| compound | melting point [°C], measured |
|---|---|
| P4O10 (hexagonal, under own vapour pressure, 4.9 bar) | 420 |
| TaC (Fm-3m, B1 (NaCl), MC_x) | 3950 |
| Zn(NO3)2(H2O)6 | 36.1 |
| Ta | 2980 |
| ZrI4 (under elevated pressure) | 499 |
| ZrO2 (cubic) | 2720 |
| Li3N (hexagonal) | 813 |
| AlSb (F-43m, zincblende, congruent) | 1058 |
| Se (gray) | 220.8 |
| ZnSb (orthorhombic) | 544 |
| PuI3 | 770 |
| PbS (maximum melting point, slightly Pb-rich (49.969 at.% S)) | 1127 |
| CsN(NO2)2 | 87 |
| LiH | 686 |
| CaMgSiO4 (Pnma, olivine, incongruent) | 1498 |
| Th2Al (congruent) | 1307 |
| Rb2O3 | 489 |
| FeSe2 (orthorhombic, incongruent) | 588 |
| F2 (solid) | -219.7 |
| Nb | 2500 |
| N4S4 (monoclinic) | 180 |
| KAlSiO4 (congruent, approximate value) | 1800 |
| MnI2(H2O)9 | -9.3 |
| P4S2 | 46 |